Values from experiment

CdSnP2 (I-42d, chalcopyrite, 298 K) | measured | density 4.85 g/cm³
Mg7Si8O22(OH)2 (anthophyllite) | measured | density 2.954 g/cm³
Ca2SiO4 (orthorhombic, second of two orthorhombic forms listed) | measured | density 2.97 g/cm³
UPb3 (AuCu3 type, calculated from X-ray lattice constant) | measured | density 12.98 g/cm³
SnSO4 (experimental, not X-ray) | measured | density 4.21 g/cm³
Fe3O4 (Fd-3m, magnetite, approximate specific gravity) | measured | density 5.2 g/cm³
LiMnP (P4/nmm, LiMnP type, measured density) | measured | density 3.05 g/cm³
Al (wire, printed as specific gravity) | measured | density 2.71 g/cm³
BiOBr (tetragonal, 288 K) | measured | density 8.082 g/cm³
As2S3 (orpiment) | measured | density 3.48 g/cm³
Tm2O3 (Ia-3, cubic) | measured | density 8.77 g/cm³
SnO2 (P42/mnm, cassiterite, printed as specific gravity) | measured | density 7 g/cm³
Pb2Cu2(SO4)(SeO3)(OH)4 (munakataite, X-ray density) | measured | density 5.526 g/cm³
Ti (293 K) | measured | density 4.55 g/cm³
PbO2 (β) | measured | density 9.63 g/cm³
Fe0.5Mn0.5WO4 (wolframite) | measured | density 7.3 g/cm³
HAl(UO2)4(PO4)4(H2O)40 (uranospathite, tetragonal, calculated from X-ray cell) | measured | density 2.49 g/cm³
Pm (293 K) | measured | density 7.141 g/cm³
MgO (ceramic) | measured | density 3.56 g/cm³
CaAl2Si2O8 (P-1, anorthite) | measured | density 2.765 g/cm³
Ca2Al2O5(H2O)8 (C2AH8) | measured | density 1.95 g/cm³
Cu2BaSnS4 (trigonal, directly measured density) | measured | density 4.532 g/cm³
Co0.2Cd0.8Fe2O4 (Fd-3m, ceramic, cubic spinel, 298 K) | measured | density 5.777 g/cm³
Co2SiO4 | measured | density 4.68 g/cm³